Reported measurements

## Co3Si5U2 (Ibam, X-ray density)
Lab-measured results
density: 8.79 g/cm³

## Na2SO3(H2O)7
Lab-measured results
density: 1.561 g/cm³

## SbF3 (298 K)
Lab-measured results
density: 4.385 g/cm³

## Pt (Fm-3m, fcc, native mineral)
Lab-measured results
density: 21.5 g/cm³